compound & method & magnetic order \\
\hline
PrOs2 (mixed C14 and C15 phases) & experiment & ferromagnetic \\
FeTe (tetragonal, CVD-grown) & experiment & antiferromagnetic \\
Mn3Ge (noncollinear) & experiment & antiferromagnetic \\
LiTbF4 & experiment & ferromagnetic \\
Fe (γ, first-kind AF structure, tetragonally distorted phase) & experiment & antiferromagnetic \\
La0.1Bi0.9MnO3 (film, perovskite) & experiment & ferromagnetic \\
Ca2MnWO6 (B-site ordered perovskite) & experiment & antiferromagnetic \\
FePd3 (ordered) & experiment & ferromagnetic \\
CrI3 (monolayer) & experiment & ferromagnetic \\
Ni2FeGa (Heusler) & experiment & ferromagnetic \\
Mn2O3 (α) & experiment & antiferromagnetic \\
Mn1.96Ga0.04O3 & experiment & antiferromagnetic \\
U3As4 (I-43d, Th3P4 structure) & experiment & ferromagnetic \\
Rb0.8Fe1.6Se2 (245-type, Fe-vacancy-ordered ThCr2Si2 type) & experiment & antiferromagnetic \\
Dy (low-temperature phase) & experiment & ferromagnetic \\
FeO (NaCl structure) & experiment & antiferromagnetic \\
UCu4Al8 (I4/mmm, ThMn12 type) & experiment & antiferromagnetic \\
Gd2NiB10 (Pbam) & experiment & antiferromagnetic \\
Tb2O2Bi (I4/mmm, powder, ThCr2Si2 type) & experiment & antiferromagnetic \\
NH4MnF4 (powder, weak ferromagnetism from canting) & experiment & antiferromagnetic \\
CuBrSr2Nb3O10 (powder, helical, zero field) & experiment & antiferromagnetic \\
Pb(Fe0.6667W0.3333)O3 (perovskite, partially ordered B site, 298 K) & experiment & ferrimagnetic \\
LaMnO3 (orthorhombic perovskite, under 5% Mn4+) & experiment & antiferromagnetic \\
MnS (fcc lattice of magnetic ions) & experiment & antiferromagnetic \\
YBa2Cu3O6 (oxygen content approximately 6; Cu moments order) & experiment & antiferromagnetic \\
Sm0.4Lu0.5Y1.2Ca0.9Ge0.9Fe4.1O12 (Ia-3d, film, garnet) & experiment & ferrimagnetic \\
Bi0.665Dy0.035Pb0.3Fe0.85Nb0.15O3 (R3c, ceramic, rhombohedrally distorted perovskite, non-collinear, very small ferromagnetic component) & experiment & antiferromagnetic \\
MnOOH (P21/m, monoclinic, modulated) & experiment & antiferromagnetic \\
Cu2MnSn (Heusler, atomically ordered) & experiment & ferromagnetic \\
Mn3Sn (inverse triangular spin structure) & experiment & antiferromagnetic \\
Rb2Co0.85Mg0.15F4 (zero applied field) & experiment & antiferromagnetic \\
Ba2CoReO6 (B-site ordered perovskite) & experiment & antiferromagnetic \\